The bandgap is 5.18 eV in La(OH)SO₄, against 2.0 eV in Cu₃V₂O₈.